Reported measurements

Task: give the experimental result for (YS)1.23NbS2 (misfit layer, YS sublattice, Fm2m).
Answer: unit cell a = 5.393 Å, b = 5.658 Å, c = 22.284 Å

Q: What unit cell has been measured for AlTaO4 (alumotantite)?
A: a = 4.473 Å, b = 11.308 Å, c = 4.775 Å.

Q: What unit cell has been measured for F (monoclinic)?
A: a = 5.5 Å, b = 3.28 Å, c = 10.01 Å.

Task: give the experimental result for BaF2 (298 K).
Answer: unit cell a = 6.2 Å